Reported measurements

| composition | unit cell, experimental |
|---|---|
| Lu2RuB6 (powder, Y2ReB6 type) | a = 9.014 Å, b = 11.388 Å, c = 3.583 Å |
| LiBi3O4Br2 (I4/mmm, LiBi3O4Cl2 type) | a = 3.884 Å, c = 12.5 Å |
| Fe(OH)Cl (beta) | a = 5.93 Å, b = 6.66 Å, c = 11.33 Å |
| UIrAl (P-62m, Fe2P type, along c) | c = 4.03 Å |